Laboratory data

Al2O3 (ceramic, 99.5% alumina, bulk density 3.85 g/cm3, 373 to 573 K) | experimental | linear thermal expansion coefficient 7.6 10⁻⁶/K
SiC (ceramic, mean up to this temperature) | experimental | linear thermal expansion coefficient 5.5 10⁻⁶/K
MgS (cubic) | experimental | linear thermal expansion coefficient 14.6 10⁻⁶/K
VC (290 to 463 K) | experimental | linear thermal expansion coefficient 7.2 10⁻⁶/K
FeMnO3 (ceramic, cubic, average) | experimental | linear thermal expansion coefficient 9.0139 10⁻⁶/K
Ti (along c, 298 to 973 K) | experimental | linear thermal expansion coefficient 13.37 10⁻⁶/K
Ti (polycrystal, commercially pure, typical mean, 273 to 373 K) | experimental | linear thermal expansion coefficient 8.6 10⁻⁶/K
Sr3Fe2O6 (Ruddlesden-Popper, oxygen-excess, 298 to 1173 K) | experimental | linear thermal expansion coefficient 20 10⁻⁶/K
Al2SiO5 (sillimanite) | experimental | linear thermal expansion coefficient 6.59 10⁻⁶/K
RbNaCaTh(Si8O20) (tetragonal, along c, 873 K) | experimental | linear thermal expansion coefficient 9.8 10⁻⁶/K
Ba2Ti9O20 (ceramic) | experimental | linear thermal expansion coefficient 9 10⁻⁶/K
In (in the basal plane, 10 K) | experimental | linear thermal expansion coefficient 0.94 10⁻⁶/K
BaY2F8 (monoclinic, along a, 300 K) | experimental | linear thermal expansion coefficient 17 10⁻⁶/K
Cr | experimental | linear thermal expansion coefficient 5.9 10⁻⁶/K
SiO2 (amorphous, film, oxide deposited from TEOS) | experimental | linear thermal expansion coefficient 1 10⁻⁶/K
TaC (mean) | experimental | linear thermal expansion coefficient 6.3 10⁻⁶/K
Co (in the basal plane) | experimental | linear thermal expansion coefficient 10.96 10⁻⁶/K
U (α, 298 to 935 K) | experimental | linear thermal expansion coefficient 20 10⁻⁶/K
MgO (ceramic, 298 to 1273 K) | experimental | linear thermal expansion coefficient 14.56 10⁻⁶/K
SiC (F-43m, 3C, 900 K) | experimental | linear thermal expansion coefficient 4.8 10⁻⁶/K
MoSi2 (mean up to 1800 F) | experimental | linear thermal expansion coefficient 8.82 10⁻⁶/K
BeO (P63mc, wurtzite, along a, 291 K) | experimental | linear thermal expansion coefficient 5.3 10⁻⁶/K
ZnCr2O4 (spinel, listed for 800 °C) | experimental | linear thermal expansion coefficient 7.1 10⁻⁶/K
Pd3Yb (400 K) | experimental | linear thermal expansion coefficient 12 10⁻⁶/K